Reported measurements

When MgFe2O4 (cubic, K1, 298 K) is measured, the magnetic anisotropy constant is -0.0037 MJ/m³.

Researchers measured Ni (cubic, 298 K) and found that its magnetic anisotropy constant is -0.0055 MJ/m³.

When Fe (film, K1, (100) film on GaAs) is measured, the magnetic anisotropy constant is 0.041 MJ/m³.

Researchers measured BaCo0.3Fe17.7O27 (P63/mmc, W-type hexaferrite, K1, 290 K) and found that its magnetic anisotropy constant is 0.28 MJ/m³.